Values from experiment

## ErMo6Se8 (Chevrel)
Measured results
superconducting temperature: 6 K